Measured properties

As measured, NpF3 (298 K) is found to have a density of 9.1 g/cm³.
As measured, Cu(UO2)3(SeO3)3(OH)2(H2O)7 (marthozite, calculated from X-ray cell) is found to have a density of 4.7 g/cm³.
H2O (P41212, ice IX, data reduced to 1 atm, 110 K) was studied experimentally, and its density equals 1.2 g/cm³.
As measured, Mo3B2 (tetragonal) is found to have a density of 9 g/cm³.
As measured, Zr3N4 is found to have a density of 5.9 g/cm³.
Fe (bcc) was studied experimentally, and its density equals 7.8 g/cm³.
Cu2SiS3 (wurtzite, high-temperature allotrope, 300 K) was studied experimentally, and its density equals 3.9 g/cm³.
As measured, SiC (carborundum (uniaxial)) is found to have a density of 3.2 g/cm³.
NaFe3(PO4)2(OH)4(H2O)2 (cyrilovite, calculated from unit cell) was studied experimentally, and its density equals 3.1 g/cm³.
Y0.33TaO3 (perovskite, from unit-cell volume) was studied experimentally, and its density equals 7.6 g/cm³.
Na2Al2Si3O10(H2O)2 (natrolite) was studied experimentally, and its density equals 2.2 g/cm³.
AgCd2GaS4 (orthorhombic, X-ray density) was studied experimentally, and its density equals 4.7 g/cm³.
As measured, BeSiN2 (P63mc, wurtzite) is found to have a density of 3.2 g/cm³.
KBr (given as specific gravity, 298 K) was studied experimentally, and its density equals 2.8 g/cm³.
P (α-white) was studied experimentally, and its density equals 1.8 g/cm³.
As measured, AlH3 is found to have a density of 1.5 g/cm³.